{"formula": "GaP (low-temperature limit of experimental data, 0 K)", "source": "lab-measured", "band gap [eV]": 2.34}
{"formula": "SiC (4H)", "source": "lab-measured", "band gap [eV]": 3.29}
{"formula": "CdTe (direct, p-type, approximate, 80 K)", "source": "lab-measured", "band gap [eV]": 1.58}
{"formula": "HfO2 (approximate value)", "source": "lab-measured", "band gap [eV]": 6.0}